Take the band gap of ZnGaTe2 to be about 1.2 eV.

For ThGa2, the band gap is zero.

Take the band gap of CuAl0.5Ga0.5Se2 to be 2.21 eV.

The conduction band of KGaSnS4 lies 2.1 eV above its valence band.